Measured properties

compound & method & unit cell \\
\hline
CaZn0.01Ti0.99O3 (ceramic, orthorhombic perovskite, nominal composition, oxygen-deficient by unspecified delta) & experiment & a = 5.436 Å, b = 7.646 Å, c = 5.383 Å \\
CaMnSi2O6 (bustamite, triclinic F-centred cell, natural mineral with minor Mg, Zn, Fe) & experiment & a = 15.412 Å, b = 7.157 Å, c = 13.824 Å \\